## La1.85Sr0.15CuO4 (Drude plasma frequency)
Lab-measured results
plasma energy: 0.83 eV

## VSi2
Lab-measured results
plasma energy: 2.8 eV